- KCuF3 (I4/mcm): unit cell (experimental) a = 5.86 Å, c = 7.85 Å